Laboratory data

According to lab measurements, MgGa2S4 (MgGa2S4 type, monoclinic (mC84)) has a monoclinic angle β of 109 °.